The forbidden gap is 0 eV for PbTl2, 2.08 eV for CsPbPSe4, 1.32 eV for Pb5Sb4S11 and 0.55 eV for PbFe2Te4.